## Zn(CN)2 (P-43m, C3, cubic)
Lab-measured results
density: 1.852 g/cm³

## RbI (cubic, 298 K)
Lab-measured results
density: 3.55 g/cm³

## Cs4(SeO4)(HSeO4)2(H3AsO4) (P21, directly measured)
Lab-measured results
density: 3.782 g/cm³

## Bi2S3 (bismuthinite, given as specific gravity)
Lab-measured results
density: 6.78 g/cm³

## Mg10SiBN9 (hexagonal, high-pressure phase, directly measured density)
Lab-measured results
density: 2.8 g/cm³

## MgCO3 (magnesite, mineral specific gravity)
Lab-measured results
density: 3 g/cm³

## CaFe3Si2O8(OH) (ilvaite)
Lab-measured results
density: 4.1 g/cm³

## K2SnO3(H2O)3 (trigonal)
Lab-measured results
density: 3.197 g/cm³

## NaCN
Lab-measured results
density: 1.5 g/cm³

## Si3N4 (ceramic, hot-pressed, non-porous, 1-5% MgO additive)
Lab-measured results
density: 3.19 g/cm³

## Ca3Al2Si3O12 (grossular garnet)
Lab-measured results
density: 3.594 g/cm³

## Al2O3 (polycrystal, continuous fiber, >99 wt% Al2O3)
Lab-measured results
density: 3.95 g/cm³

## As2S3 (amorphous)
Lab-measured results
density: 3.187 g/cm³

## Al(WO4)(OH)(H2O) (anthoinite)
Lab-measured results
density: 4.6 g/cm³

## Te (293 K)
Lab-measured results
density: 6.237 g/cm³

## U (tetragonal, 993 K)
Lab-measured results
density: 18.11 g/cm³

## Pa (alpha, body-centred tetragonal)
Lab-measured results
density: 15.37 g/cm³

## CdSiAs2 (chalcopyrite)
Lab-measured results
density: 5.117 g/cm³

## Ca3Fe2(SiO4)3 (Ia-3d, demantoid garnet, specific gravity, natural gem)
Lab-measured results
density: 3.85 g/cm³

## BaAl2Nd2B12O25 (P6mm, directly measured)
Lab-measured results
density: 3.77 g/cm³

## C (Fd-3m, film, diamond, CVD polycrystalline, typical value)
Lab-measured results
density: 3.52 g/cm³

## Cu2S (II, hi-chalcocite, hexagonal, natural mineral, 425 K)
Lab-measured results
density: 5.786 g/cm³

## Cu0.706Zn0.294 (293 K)
Lab-measured results
density: 8.5 g/cm³

## Sb (R-3m, arsenic structure, 299 K)
Lab-measured results
density: 6.685 g/cm³